Experimental results

formula, source, defect level below the conduction band [eV]
"Si (acceptor, approximate, irradiation-induced, for vacancy-oxygen complex (A center))", measured, 0.17
"Si (n-type Czochralski, proton or electron irradiated, for vacancy-oxygen complex (A-centre))", measured, 0.17
"Ge (acceptor, VO 2-/-, for vacancy-oxygen (VO, A-centre))", measured, 0.21
"MgO (donor, Fe2+ to Fe3+ on Mg site, thermal ionisation, bulk, for Fe)", measured, 3.31
"Ge (donor, for As)", measured, 0.014
"C (Fd-3m, diamond, deep donor, substitutional, approximate, for N)", measured, 1.7
"GaP (isoelectronic electron trap, P site, for N)", measured, 0.008
Si (for Te), measured, 0.2